Values from experiment

- HfB2 (hexagonal): microindentation hardness (lab-measured) 2890 kgf/mm²
- NbN: microindentation hardness (lab-measured) 1396 kgf/mm²
- Fe0.9Ge0.1 (α solid solution, heat treated at 1000 C): microindentation hardness (lab-measured) 280 kgf/mm²
- CoSi2 (cubic): microindentation hardness (lab-measured) 792 kgf/mm²